Reported measurements

According to lab measurements, Ti (α, random orientation, 1143 K) has a linear thermal expansion coefficient of 11.5 10⁻⁶/K. In the laboratory, OsO2 (P42/mnm, rutile, in the basal plane, 683 K) shows a linear thermal expansion coefficient of 19.4 10⁻⁶/K. In the laboratory, Ce0.90Ho0.10O1.95 (Fm-3m, powder, fluorite) shows a linear thermal expansion coefficient of 13 10⁻⁶/K. In the laboratory, B4C (mean) shows a linear thermal expansion coefficient of 5.5 10⁻⁶/K. In the laboratory, Y2W3O12 (along a, 473 to 1173 K) shows a linear thermal expansion coefficient of -7.38 10⁻⁶/K. In the laboratory, Re (polycrystal, 1600 K) shows a linear thermal expansion coefficient of 7.7 10⁻⁶/K. In the laboratory, Mo (Im-3m, bcc, 295 K) shows a linear thermal expansion coefficient of 5.2 10⁻⁶/K. According to lab measurements, Si3N4 (ceramic, 96% purity) has a linear thermal expansion coefficient of 3.2 10⁻⁶/K. According to lab measurements, Ti (along c, 298 to 973 K) has a linear thermal expansion coefficient of 10.65 10⁻⁶/K. In the laboratory, Y2Mo3O12 (3 mol% Ce3+ doped, after release of crystal water) shows a linear thermal expansion coefficient of -2.25 10⁻⁶/K. In the laboratory, Al2O3 (ceramic, 99.7% pure, 298 to 973 K) shows a linear thermal expansion coefficient of 7.4 10⁻⁶/K. In the laboratory, YBa2Cu4O8 (along c, 293 K) shows a linear thermal expansion coefficient of 18 10⁻⁶/K.